Experimental results

## Ag (film, at 2000 nm)
Measured results
refractive index: 0.48

## KAlSi3O8 (C2/m, at 589 nm, orthoclase, greatest principal value)
Measured results
refractive index: 1.5227

## Si3N4 (at 589 nm, β, greatest principal value)
Measured results
refractive index: 2.11

## SrBr2(H2O)6 (at 589 nm, least principal value)
Measured results
refractive index: 1.535

## Na4Ca(PO3)6 (at 589 nm, least principal value)
Measured results
refractive index: 1.518

## KH2PO4 (at 1500 nm, absolute index, along c, 298 K)
Measured results
refractive index: 1.4558

## Zn4O(PO4)2 (at 589 nm, middle principal value)
Measured results
refractive index: 1.656

## MnWO4 (at 589 nm, hübnerite, middle principal value)
Measured results
refractive index: 2.22

## Na4MgV10O28(H2O)24 (at 589 nm, huemulite, greatest principal value)
Measured results
refractive index: 1.742

## BeSO4(H2O)4 (at 589 nm, tetragonal, along c, 298 K)
Measured results
refractive index: 1.4328

## Si3N4 (amorphous, film, at 632.8 nm, sputtered film)
Measured results
refractive index: 2.1

## SiO2 (P3221, at 589 nm, low (α) quartz, mean index)
Measured results
refractive index: 1.55

## Na3AlF6 (film, cryolite)
Measured results
refractive index: 1.31

## Mg3B2O6 (Pnnm, at 589 nm, kotoite, least principal value)
Measured results
refractive index: 1.652

## NaNO2 (at 576.2 nm, middle principal value)
Measured results
refractive index: 1.4125

## Na2B4O7(H2O)5 (at 589 nm, in the basal plane)
Measured results
refractive index: 1.461

## CaMg0.91Fe0.09Si2O6 (C2/c, at 589 nm, diopside, minor Al2O3, Fe2O3 and excess MgSiO3/FeSiO3 neglected in composition; averaged over similar samples, greatest principal value)
Measured results
refractive index: 1.7

## NH4Gd(SO4)2(H2O)4 (n_y of biaxial crystal)
Measured results
refractive index: 1.553

## ZrO2 (film, visible)
Measured results
refractive index: 2.03

## Na4Fe(CN)6(H2O)10 (at 589 nm, monoclinic, middle principal value)
Measured results
refractive index: 1.53

## CdSe
Measured results
refractive index: 2.4

## NaHSO3 (at 589 nm, anisotropic crystal)
Measured results
refractive index: 1.526

## BaCl2 (at 589 nm, monoclinic, middle principal value, 298 K)
Measured results
refractive index: 1.7367

## CaZnAsO4(OH) (at 589 nm, austinite, least principal value)
Measured results
refractive index: 1.759